Measured properties

Task: give the experimental result for K4Ru(CN)5NO2(H2O)2 (for Ru, 4.2 K).
Answer: quadrupole splitting 0.28 mm/s

Q: What quadrupole splitting has been measured for EuFeO3 (for Eu, 298 K)?
A: 6.14 mm/s.

Task: give the experimental result for Eu2FeNbO7 (powder, distorted pyrochlore, inner doublet, one of three Fe sites, for Fe, 298 K).
Answer: quadrupole splitting 0.94 mm/s

Q: What quadrupole splitting has been measured for LaSr3Fe3O10 (I4/mmm, Ruddlesden-Popper n=3, Fe3+ doublet, oxygen-deficient sites, for Fe)?
A: 0.64 mm/s.

Q: What quadrupole splitting has been measured for OsP2 (189Os 69.6 keV line, as eQVzz/4 with asymmetry factor, for Os)?
A: 3.83 mm/s.

Q: What quadrupole splitting has been measured for Fe3(PO4)2(H2O)8 (site with 1.21 mm/s isomer shift, for Fe, 298 K)?
A: 2.5 mm/s.

Task: give the experimental result for NaFe3(HPO3)2(H2PO3)6 (paramagnetic state, approximate, for Fe, 10 to 300 K).
Answer: quadrupole splitting 0.17 mm/s

Q: What quadrupole splitting has been measured for (Al0.98Fe0.02)2SiO5 (sillimanite, octahedral Fe3+, for Fe, 298 K)?
A: 1.11 mm/s.